Measured properties

composition	reflectance (measured) [%]
Cu2S (at 546 nm, chalcocite, orthorhombic, along c)	33
Cu3FeS4 (at 400 nm, idaite, R2, polarised)	18
NiAs (P63/mmc, niccolite, visible light, in the basal plane)	58
Ag2SnFeS4 (at 640 nm, hocartite, in the basal plane)	24
Sn2S3 (ottemannite, natural mineral, in air)	30
Cu6PbO8 (murdochite, visible light)	17
MnFe2O4 (jacobsite, white light, natural mineral, mean value)	18
Cu9S8 (at 700 nm, yarrowite, R1, lower-reflectance polarisation)	9.4
InP (at 308 nm)	38
Ag3AuTe2 (at 586 nm, petzite, natural mineral, mean of many grains)	39
Cr (at 9000 nm)	93
Cu (film, at 2000 nm)	98
Te (at 1000 nm)	50
Cu (film, at 1500 nm, freshly evaporated opaque film)	98
Ag (at 400 nm)	80
Ti (film, at 340 nm, vapour-deposited on aluminium foil, 80-100 nm thick, read from smooth curve, 298 K)	32